Laboratory data

Experiment gives UPt3 (upper of two superconducting transitions (onset)) a superconducting temperature of 0.56 K.